Laboratory data

Fe0.9881Si0.0119 (polycrystal, for Nb, 1354 to 1474 K) by measurement -> activation energy of diffusion 270 kJ/mol
Cu0.99Sn0.01 (chemical interdiffusion, for Sn, 973 to 1078 K) by measurement -> activation energy of diffusion 181.5 kJ/mol
Fe (Im-3m, α, self-diffusion, for Fe) by measurement -> activation energy of diffusion 291 kJ/mol
Ag0.502Mg0.498 (polycrystal, for Ag, 773 to 973 K) by measurement -> activation energy of diffusion 170 kJ/mol